NdBa2Cu3O6.1 (tetragonal, oxygen-deficient chain-layer Cu site, low temperature, sample dependent, for Cu) by measurement -> ordered moment 0.35 μB
CrSb (P63/mmc, NiAs type, approximate, antiferromagnetic, for Cr) by measurement -> ordered moment 3 μB
BaCu2Si2O7 (very low temperature, for Cu) by measurement -> ordered moment 0.16 μB
Mn1.9Cr0.1Sb0.95In0.05 (tetragonal, Mn I site, for Mn) by measurement -> ordered moment 1.8 μB
MnPt3 (Pm-3m, Cu3Au type, ordered state, for Mn) by measurement -> ordered moment 3.64 μB
Fe3Al (lower-moment Fe site, for Fe) by measurement -> ordered moment 1.46 μB
La2CuO4 (orthorhombic, for Cu, 11 K) by measurement -> ordered moment 0.48 μB
BiFeO3 (R3c, for Fe) by measurement -> ordered moment 3.75 μB